Values from experiment

formula, source, unit cell
"TlYTe2 (R-3m, α-NaFeO2 type)", measured, "a = 4.47 Å, c = 24.32 Å"
"TiN (Fm-3m, NaCl type, at 50 at.% N)", measured, a = 4.243 Å
"O (α-O, low-temperature phase, stable below 23 K)", measured, "a = 5.403 Å, b = 3.429 Å, c = 5.086 Å"
SnO2 (tetragonal), measured, "a = 4.72 Å, c = 3.16 Å"
DyNi0.8Ga1.2 (KHg2 type), measured, "a = 6.901 Å, b = 4.291 Å, c = 7.381 Å"
"Eu (Im-3m, bcc)", measured, a = 4.582 Å
"PdH0.6 (fcc, beta hydride)", measured, a = 4.018 Å
(LaAlO3)0.3(Sr2AlTaO6)0.7, measured, a = 3.87 Å
AlOOH (boehmite (γ)), measured, "a = 3.69 Å, b = 12.2 Å, c = 2.86 Å"
LiAg3O2, measured, "a = 5.974 Å, b = 9.945 Å, c = 5.694 Å"
"Au0.260Ag0.095Cu0.645 (Fm-3m, fcc, nominal composition, quenched from 600 C)", measured, a = 3.789 Å
"Na2Mn3Cl8 (R-3m, powder, 300 K)", measured, "a = 7.456 Å, c = 19.591 Å"
"CaMgSiO4 (monticellite, chromium-doped)", measured, "a = 6.357 Å, b = 4.816 Å, c = 11.039 Å"
Ag2ZnGeS4 (tetragonal), measured, a = 5.746 Å
Ni4N (Pm-3m), measured, a = 3.72 Å
"RhSn (P213, FeSi type)", measured, a = 5.13 Å